## Cu (291 K)
Measured results
bulk modulus: 137.6 GPa

## Al (from single-crystal elastic constants)
Measured results
bulk modulus: 76.9 GPa

## Ni
Measured results
bulk modulus: 177.3 GPa

## MgSiO3 (perovskite)
Measured results
bulk modulus: 247 GPa

## CaSO4 (anhydrite)
Measured results
bulk modulus: 62.1 GPa

## KCl (Fm-3m, NaCl structure, 295 K)
Measured results
bulk modulus: 17.5 GPa

## Se (hexagonal, 298 K)
Measured results
bulk modulus: 9.1 GPa

## CsCl (CsCl structure, from single-crystal elastic constants, 298 K)
Measured results
bulk modulus: 18.27 GPa

## Mg1.75SiH0.5O4 (hydrous wadsleyite, isothermal, K' fixed at 4)
Measured results
bulk modulus: 153 GPa

## Ag0.984Al0.016 (294 K)
Measured results
bulk modulus: 108.2 GPa

## CaO (Fm-3m, rock salt, adiabatic, from single-crystal elastic constants, 298 K)
Measured results
bulk modulus: 112.5 GPa

## CaAl2Si2O8 (anorthite, adiabatic, 298 K)
Measured results
bulk modulus: 84.2 GPa